composition & method & heat of adsorption [kJ/mol] \\
\hline
SiO2 (silicalite-1, initial heat, zero-coverage limit, microporous zeolite, for C2H6) & experiment & 30.54 \\
Pt ((111) face, molecular, initial, average of several measurements, for CO) & experiment & 135 \\
Mo (polycrystal, low coverage, for CO2, 298 K) & experiment & 449 \\
W (polycrystal, polycrystalline wire, for N2) & experiment & 433 \\
Pt ((100) face, for N2) & experiment & 37.8 \\
Mo (physisorption, low coverage, approximate, for Xe) & experiment & 33 \\
ZnO (desorption energy, coverage 0.01, for O2, 127 to 241 K) & experiment & 22.3 \\
Pd ((111) face, fcc, initial or plateau value at low coverage, for H2) & experiment & 88 \\